Reported measurements

compound	Néel temperature (measured) [K]
CeFeAsO (rare-earth sublattice ordering)	4
CoRh2O4 (spinel)	25
UNi2Al3	5.2
TmMn0.9Fe0.1O3 (P63cm, powder, hexagonal)	91
CuCl2(H2O)2 (field parallel to b axis)	4.3
NiCl2(H2O)6 (approximate)	5.3
SmMnO3 (upper transition N1)	60
NiS (hexagonal)	263
Na8Al6Si6O24 (sodalite, sodium electrosodalite, Na-loaded)	48
FePS3	117
CeCoGe3 (I4mm, BaNiSn3 type, highest of several magnetic transitions)	21
Ho (to helical order)	132
RbFeCl3 (upper of three transitions, paramagnetic to incommensurate)	2.5
HgCr2S4 (Fd-3m, ferromagnetic to antiferromagnetic transition)	25
CeAl2 (cubic)	3.8
FeBO3 (R-3c, calcite type, weak ferromagnet, ordering temperature printed as T_C)	348
(NH4)2FeF5 (α)	7.5
La2CuO4 (powder, orthorhombic, onset, heat-treated 950 C, oxygen-deficient)	290
GdMo6S8 (Chevrel phase)	0.85
CoO (NaCl type, tetragonally distorted)	291
Tb0.64Y0.36Sb	9.2
CaMn3V4O12 (cubic AA'3B4O12 perovskite, approximate, Mn2+ ordering)	54
Bi0.57Sr0.4Ce0.03FeO3 (nanocrystalline, crystallites 13-26 nm)	530
Mn4Ta2O9 (hexagonal, Mn4Nb2O9 type)	103
Sr11La3Cu24O41	3
YbSbPt (F-43m, half-Heusler, approximate, spin-density-wave type)	0.5
UBi (approximate)	285
CePt3Si (P4mm, CePt3B type, presumably antiferromagnetic order)	2.2
NdFeAsO (rare-earth sublattice ordering)	4
Fe3(PO4)2(OH)2(H2O)6 (powder, ferrostrunzite, natural mineral sample)	44
UNiSn (powder, cubic)	45
TbPO4 (antiferromagnetic-like transition, approximate)	2.1